Values from experiment

TiH1.9 (γ, for H) was studied experimentally, and its activation energy of diffusion equals 43 kJ/mol.
As measured, Pu (δ, chemical diffusion, 2.5-6.5 at% Ga, for Ga, 673 to 807 K) is found to have an activation energy of diffusion of 138 kJ/mol.
Cu (for O, 873 to 1273 K) was studied experimentally, and its activation energy of diffusion equals 57 kJ/mol.
Pb (Fm-3m, fcc, for Pb) was studied experimentally, and its activation energy of diffusion equals 109 kJ/mol.
Co (α, 5 atm hydrogen, for H, 673 to 823 K) was studied experimentally, and its activation energy of diffusion equals 49 kJ/mol.
Fe (γ, approximate value, for C) was studied experimentally, and its activation energy of diffusion equals 140 kJ/mol.
As measured, Fe (Im-3m, α, high-temperature range, not trap-limited, for H) is found to have an activation energy of diffusion of 8 kJ/mol.
As measured, Fe3O4 (for Fe, 1123 to 1348 K) is found to have an activation energy of diffusion of 352 kJ/mol.
As measured, Ca3Al2Si3O12 (grossular garnet, preliminary, ambiguous data, for O, 1123 to 1323 K) is found to have an activation energy of diffusion of 102 kJ/mol.
Cu (for Bi, 1074 to 1348 K) was studied experimentally, and its activation energy of diffusion equals 178 kJ/mol.
As measured, PuO2 (nominally dry, for O) is found to have an activation energy of diffusion of 176 kJ/mol.
As measured, Al (fcc, assessed from compiled data, bulk lattice diffusion, for Al, 298 to 933 K) is found to have an activation energy of diffusion of 127 kJ/mol.
Zr0.9564Sn0.0436 (for Sn, 1273 to 1523 K) was studied experimentally, and its activation energy of diffusion equals 218 kJ/mol.
Fe (Im-3m, bcc, for N) was studied experimentally, and its activation energy of diffusion equals 77 kJ/mol.
Fe0.85V0.15 (α, chemical diffusion, for V, 1223 to 1523 K) was studied experimentally, and its activation energy of diffusion equals 220 kJ/mol.
Fe3Al (Im-3m, A2, approximate composition, for Ni) was studied experimentally, and its activation energy of diffusion equals 240 kJ/mol.
As measured, Ag (for Zn) is found to have an activation energy of diffusion of 174 kJ/mol.
Ag0.75Au0.25 (for Au, 929 to 1183 K) was studied experimentally, and its activation energy of diffusion equals 179 kJ/mol.
Ti (polycrystal, β, for Al, 1223 to 1573 K) was studied experimentally, and its activation energy of diffusion equals 150 kJ/mol.
As measured, Ti3Ga (interdiffusion, for Ga) is found to have an activation energy of diffusion of 183 kJ/mol.
U (β, for U) was studied experimentally, and its activation energy of diffusion equals 185 kJ/mol.
As measured, Fe0.4Pd0.6 (polycrystal, for Pd, 1373 to 1523 K) is found to have an activation energy of diffusion of 266 kJ/mol.
As measured, Fe0.94Cr0.06 (polycrystal, for Cr, 1073 to 1673 K) is found to have an activation energy of diffusion of 237 kJ/mol.
As measured, Pu0.3Zr0.7 (εβ, intrinsic diffusion in concentration gradient, for Zr, 973 to 1123 K) is found to have an activation energy of diffusion of 205 kJ/mol.
Ag0.564Mg0.436 (polycrystal, for Ag, 773 to 973 K) was studied experimentally, and its activation energy of diffusion equals 148 kJ/mol.
Fe (γ, chemical diffusion, 0-0.7 at.% Ti, for Ti, 1348 to 1498 K) was studied experimentally, and its activation energy of diffusion equals 251 kJ/mol.
Zn (for Cu, 611 to 688 K) was studied experimentally, and its activation energy of diffusion equals 125 kJ/mol.
As measured, Ag (for Zn, 970 to 1225 K) is found to have an activation energy of diffusion of 175 kJ/mol.
Al0.9265Li0.0735 (α, effective diffusivity with trapping, 2 mass% Li, for H, 650 to 873 K) was studied experimentally, and its activation energy of diffusion equals 18 kJ/mol.
BeO (for Be, 2033 to 2273 K) was studied experimentally, and its activation energy of diffusion equals 150 kJ/mol.
As measured, Na (for Na, 273 to 371 K) is found to have an activation energy of diffusion of 42 kJ/mol.
As measured, Na (bcc, low-temperature part of curved Arrhenius plot, for Na, 194 to 370 K) is found to have an activation energy of diffusion of 35 kJ/mol.